{"formula": "PbSe (Fm-3m, cubic, longitudinal)", "source": "measured", "electron mass [m_e]": 0.07}
{"formula": "Ge (averaged effective mass)", "source": "measured", "electron mass [m_e]": 0.2}
{"formula": "InSb (at conduction band edge)", "source": "measured", "electron mass [m_e]": 0.016}
{"formula": "CdSb (density-of-states)", "source": "measured", "electron mass [m_e]": 0.15}
{"formula": "AlAs (F-43m, zincblende)", "source": "measured", "electron mass [m_e]": 0.29}
{"formula": "GaSb (F-43m, zincblende)", "source": "measured", "electron mass [m_e]": 0.0412}
{"formula": "Mg2Si", "source": "measured", "electron mass [m_e]": 0.46}
{"formula": "CdS (hexagonal)", "source": "measured", "electron mass [m_e]": 0.21}
{"formula": "AlSb (cubic, transverse)", "source": "measured", "electron mass [m_e]": 0.23}
{"formula": "CdTe (zincblende, 300 K)", "source": "measured", "electron mass [m_e]": 0.11}
{"formula": "Bi0.871Sb0.129 (6.4e+14 carriers per cm³, cyclotron mass at Fermi level, L-point ellipsoid axis, along C3)", "source": "measured", "electron mass [m_e]": 0.037}
{"formula": "CuGaS2", "source": "measured", "electron mass [m_e]": 0.13}
{"formula": "HgTe (conduction-band minimum at Gamma8)", "source": "measured", "electron mass [m_e]": 0.031}
{"formula": "InSb", "source": "measured", "electron mass [m_e]": 0.0145}
{"formula": "KBr (polaron mass, low temperature)", "source": "measured", "electron mass [m_e]": 0.7}
{"formula": "InAs (Gamma valley, 0 K)", "source": "measured", "electron mass [m_e]": 0.026}